For ThNi₂Al₃, the bandgap is zero. For ThNi₂B₂C, the bandgap is zero. What is the bandgap of B₂Ru₃Th? It has none, as it is a metal. What is the bandgap of Ir₃Th₇? It has none, as it is a metal.